[measured] Bi1.6Pb0.4Sr2Ca2Cu3O10 (ceramic, Bi-2223, orthorhombic, nominal composition; sample also contains Bi-2212): unit cell = a = 5.383 Å, b = 5.42 Å, c = 37.135 Å
[measured] SiO2 (β-quartz): unit cell = a = 5.02 Å
[measured] BaCdGeS4 (orthorhombic, setting with a > b): unit cell = a = 21.69 Å, b = 21.25 Å, c = 12.78 Å
[measured] K0.45Mn0.55Cl1.55 (powder, solid solution with 55 mol% MnCl2, probably cubic): unit cell = a = 4.99 Å
[measured] Cu3TbS3 (P-3, trigonal): unit cell = a = 3.888 Å, c = 6.382 Å
[measured] YbGaMnO4 (R-3m, (1,1)-type): unit cell = a = 3.444 Å
[measured] Gd2Si2O7 (P43, tetragonal, type A): unit cell = a = 6.66 Å, c = 24.27 Å
[measured] (H3O)0.68Pb0.32Fe2.86(SO4)1.69(AsO4)0.31(OH)5.59(H2O)0.41 (powder, jarosite): unit cell = a = 7.342 Å, c = 16.921 Å
[measured] NbBr4 (orthorhombic): unit cell = c = 7.19 Å
[measured] La (α, hexagonal): unit cell = a = 3.772 Å, c = 12.144 Å
[measured] TmH3 (hexagonal, metal-sublattice pseudo-cell, H/M 2.9-3.0): unit cell = a = 3.599 Å
[measured] ErNi7B3 (I41/amd, composition given as Er4Ni29B10, 298 K): unit cell = a = 7.658 Å, c = 15.58 Å
[measured] CaAl2Si2O8 (anorthite (triclinic)): unit cell = a = 8.21 Å, b = 12.95 Å, c = 14.16 Å
[measured] H2SeO3: unit cell = a = 9.15 Å, b = 6 Å, c = 5.05 Å
[measured] GdCo5 (P6/mmm, CaCu5 type): unit cell = a = 4.98 Å, c = 3.97 Å
[measured] Fe7Mo6 (μ): unit cell = a = 4.754 Å, c = 25.71 Å